CaAl2Si2O8 (anorthite) | experimental | density 2.773 g/cm³
Na2B8O13 (monoclinic) | experimental | density 2.32 g/cm³
Fe (near STP) | experimental | density 7.874 g/cm³
Ba4SiSb2Se11 (orthorhombic, calculated from X-ray cell, 170 K) | experimental | density 5.291 g/cm³
PbSnS2 (Pnma, teallite, measured specific gravity) | experimental | density 6.36 g/cm³
Pb5Sb4S11 (P21/c, boulangerite) | experimental | density 6.21 g/cm³
Ti (P63/mmc, polycrystal, α (hcp), commercial purity, 293 K) | experimental | density 4.51 g/cm³
NaMg(SO4)F(H2O)2 (P21/m, uklonskovite) | experimental | density 2.42 g/cm³
SbAs (hexagonal, 298 K) | experimental | density 6 g/cm³
Li3AsO4 (Pnma, orthorhombic) | experimental | density 3.07 g/cm³
TiO2 (P42/mnm, rutile, pigment, specific gravity) | experimental | density 4.2 g/cm³
Cu2S (chalcocite (monoclinic, pseudo-orthorhombic), calculated from X-ray cell) | experimental | density 5.8 g/cm³
MgTe (hexagonal) | experimental | density 3.86 g/cm³
FeSi2 (β, orthorhombic) | experimental | density 4.93 g/cm³
Zn3(PO4)2(H2O)4 (hopeite) | experimental | density 3.03 g/cm³
ThC (Fm-3m, NaCl type, X-ray density) | experimental | density 10.67 g/cm³